- Hf (293 K): density (measured) 13 g/cm³
- Ca2MnAl2BSi4O15(OH) (P-1, manganaxinite): density (measured) 3.3 g/cm³
- Eu2(SO4)3(H2O)8 (monoclinic): density (measured) 3 g/cm³
- PuRu2 (Fd-3m, Cu2Mg type, Pu-rich): density (measured) 14 g/cm³
- UAl2 (Fd-3m, MgCu2 type (C15)): density (measured) 8.3 g/cm³
- (NH4)2CrO4: density (measured) 1.9 g/cm³
- YF3 (Pnma, orthorhombic YF3 type, X-ray density): density (measured) 5.1 g/cm³
- B (polycrystal, 96-98% B, 1-3% carbon): density (measured) 2.3 g/cm³
- Nd (α (hcp), 298 K): density (measured) 7 g/cm³
- ThC (cubic): density (measured) 11 g/cm³
- Na7Al2Sb5 (monoclinic, calculated from X-ray cell): density (measured) 3.6 g/cm³
- NaCN (cubic, 293 K): density (measured) 1.6 g/cm³
- TlTmTe2 (R-3m, α-NaFeO2 type): density (measured) 7.6 g/cm³
- K3PO4 (298 K): density (measured) 2.6 g/cm³
- Zn(IO3)2 (278 K): density (measured) 5.1 g/cm³
- CaSnSi3O9(H2O)2 (Pnna, stokesite, calculated from cell): density (measured) 3.2 g/cm³
- SiC (whiskers and platelets): density (measured) 3.2 g/cm³
- Rb2Sn2S8 (α, calculated from unit cell): density (measured) 3.3 g/cm³
- Tl (initial density of shock-compression sample): density (measured) 12 g/cm³
- Ag0.798Pd0.202: density (measured) 11 g/cm³
- Ag6.4Hg0.8SiSe6 (β, cubic): density (measured) 6.9 g/cm³
- BN (hexagonal, theoretical density): density (measured) 2.3 g/cm³
- HgS (α, red hexagonal): density (measured) 8.1 g/cm³
- SiO2 (cristobalite, tetragonal): density (measured) 2.3 g/cm³